Values from experiment

NbGe0.67 (hexagonal β-Nb5Ge3, 298 K) | experimental | formation enthalpy -64.1 kJ/mol
HgF2 (298 K) | experimental | formation enthalpy -418 kJ/mol
MgF2 (P42/mnm, sellaite, 298 K) | experimental | formation enthalpy -1123.4 kJ/mol
NpO3(H2O) | experimental | formation enthalpy -1379 kJ/mol
KH (298 K) | experimental | formation enthalpy -58 kJ/mol
H2SeO4 (298 K) | experimental | formation enthalpy -530.1 kJ/mol
HgS (298 K) | experimental | formation enthalpy -58.2 kJ/mol
SiC (298 K) | experimental | formation enthalpy -65 kJ/mol
MnI2 (P-3m1, 298 K) | experimental | formation enthalpy -248 kJ/mol
MgO | experimental | formation enthalpy -627 kJ/mol
ZnBr2 (298 K) | experimental | formation enthalpy -327.8 kJ/mol
AlO(OH) (γ, orthorhombic, 298.15 K) | experimental | formation enthalpy -988 kJ/mol
HfO2 | experimental | formation enthalpy -1140 kJ/mol
MnMoO4 (monoclinic, 298 K) | experimental | formation enthalpy -1191.6 kJ/mol
CaMg(CO3)2 (dolomite, 298 K) | experimental | formation enthalpy -2326.3 kJ/mol
LaB6 (cubic hexaboride) | experimental | formation enthalpy -400 kJ/mol
Zn(NO3)2(H2O)6 (298 K) | experimental | formation enthalpy -2306.6 kJ/mol
CuCl (298 K) | experimental | formation enthalpy -138 kJ/mol
Cu2O (Cu2O type, 298 K) | experimental | formation enthalpy -167 kJ/mol
CaSO4(H2O)2 (298 K) | experimental | formation enthalpy -2022.6 kJ/mol
Tb2O3 (cubic, 298 K) | experimental | formation enthalpy -1865.2 kJ/mol
V5Ge3 (tetragonal, 298 K) | experimental | formation enthalpy -331.8 kJ/mol
MoS2 (298 K) | experimental | formation enthalpy -275 kJ/mol
Ag2Se | experimental | formation enthalpy -37.67 kJ/mol
MgBr2 (298 K) | experimental | formation enthalpy -518.6 kJ/mol
Ni3C (298 K) | experimental | formation enthalpy 38.456 kJ/mol
InI3(NH3)2 | experimental | formation enthalpy -490 kJ/mol
FeCO3 (siderite, 298 K) | experimental | formation enthalpy -740.57 kJ/mol
NbO2 | experimental | formation enthalpy -790 kJ/mol
K2UO4 (298 K) | experimental | formation enthalpy -1921.3 kJ/mol
C70 (fullerene, 298 K) | experimental | formation enthalpy 2555 kJ/mol
Pd2Si (298 K) | experimental | formation enthalpy -240 kJ/mol